Measured properties

formula & method & shear modulus [GPa] \\
\hline
CaO (Fm-3m, rock salt, Hill average from single-crystal constants, 298 K) & experiment & 81 \\
GeO2 (amorphous) & experiment & 18 \\
Pb5(SiO4)(VO4)2 (hexagonal, Hill average from measured single-crystal stiffnesses, 298 K) & experiment & 23 \\
B2O3 (amorphous, glass, 523 K) & experiment & 6.3 \\
SiO2 (high quartz, high-temperature phase) & experiment & 42 \\
InAs (isotropic average) & experiment & 30 \\
Cu (polycrystal, annealed, 293 K) & experiment & 44 \\
Au (approximate) & experiment & 28 \\
Pu (α) & experiment & 43 \\
BeO (ceramic, α, hexagonal, 99% pure, density 2.90 g/cm3, about 96% dense) & experiment & 138 \\
MgO (Fm-3m, periclase, Hill average from single-crystal moduli, 298 K) & experiment & 131 \\
SiC (typical value) & experiment & 190 \\
Zr0.83Ce0.17O2 (P42/nmc, ceramic, tetragonal, 99.9% dense, nominal composition) & experiment & 73 \\
AlN (ceramic, 298 K) & experiment & 137 \\
Au (fcc, maximum over crystal directions) & experiment & 42 \\
W (isotropic aggregate, 293 K) & experiment & 161 \\